GaP (isoelectronic electron trap, ground state, in complex with Cu on Ga site, for N pair (NN1)) | experimental | defect level below the conduction band 0.13 eV
Si (acceptor, (=/-), for divacancy) | experimental | defect level below the conduction band 0.22 eV
C (Fd-3m, diamond, substitutional, for N) | experimental | defect level below the conduction band 1.7 eV
GaAs (simple donor, for Te) | experimental | defect level below the conduction band 0.006 eV
Ge (donor, for Sb) | experimental | defect level below the conduction band 0.0099 eV
Ge (second acceptor level -/2-, substitutional, for Ag) | experimental | defect level below the conduction band 0.29 eV
C (diamond, donor, substitutional N, optical threshold, type Ib, for N) | experimental | defect level below the conduction band 1.7 eV
BaF2 (divalent rare-earth ion, photoionization threshold, for Ce, 300 K) | experimental | defect level below the conduction band 1.1 eV
GaAs (acceptor, Ti2+/Ti3+, Ga site, for Ti) | experimental | defect level below the conduction band 0.2 eV
GaP (donor, first electron, P site, optical threshold, approximate, for O) | experimental | defect level below the conduction band 0.9 eV
Ge (donor, optical ionization energy, for Bi, 4.2 K) | experimental | defect level below the conduction band 0.0125 eV
Si (acceptor, interstitial Hf, doped in melt, for Hf) | experimental | defect level below the conduction band 0.1 eV